Cu3TiO4 exhibits an energy gap of approximately 2.15 eV.

Ti3N4 is a semiconductor whose energy gap is 0.93 eV.